Experiment gives CaAl2Si2O8 (hexagonal anorthite) a density of 2.8 g/cm³.
Experiment gives CuLuSe2 (P-3, trigonal) a density of 7.3 g/cm³.
Experiments find that As4S3 (Pnma, dimorphite, calculated from X-ray cell) has a density of 3.6 g/cm³.
Experiment gives PbO (orthorhombic) a density of 9.6 g/cm³.
Experiments find that BaSr0.5W0.5O3 (perovskite, from unit-cell volume) has a density of 6.9 g/cm³.
Experiments find that MnB4 (monoclinic, theoretical density from lattice) has a density of 4.5 g/cm³.
Experiment gives As (R-3m, calculated from X-ray cell) a density of 5.8 g/cm³.
Experiment gives TiP2 a density of 4.3 g/cm³.
Experiments find that Nd2(SO4)3(H2O)8 (298 K) has a density of 2.9 g/cm³.
Experiment gives Pu2C3 (body-centred cubic) a density of 13 g/cm³.
Experiments find that Mo2S3 (P21/m, monoclinic) has a density of 5.9 g/cm³.
Experiment gives (CaO)2(Al2O3)(H2O)7.5 a density of 2 g/cm³.